Ni (approximate value, for Ni, 773 K) by measurement -> diffusion coefficient 5.2e-20 cm²/s
Zr (α, for Ni, 1074 K) by measurement -> diffusion coefficient 9e-07 cm²/s
Cu (polycrystal, for Sn, 1089 K) by measurement -> diffusion coefficient 8.1e-10 cm²/s
Ni (solute supplied as H2, for H, 358 K) by measurement -> diffusion coefficient 1.16e-08 cm²/s
Cu0.848Zn0.152 (α, partial (intrinsic) coefficient from interdiffusion with markers, for Zn, 1128 K) by measurement -> diffusion coefficient 4.22e-09 cm²/s
Al2S3 (self-diffusion, for Al, 873 K) by measurement -> diffusion coefficient 1e-13 cm²/s
GaAs (for Te, 1373 K) by measurement -> diffusion coefficient 2e-12 cm²/s
Ag (2 at% solute in source alloy, for Sn, 1168 K) by measurement -> diffusion coefficient 7.3e-09 cm²/s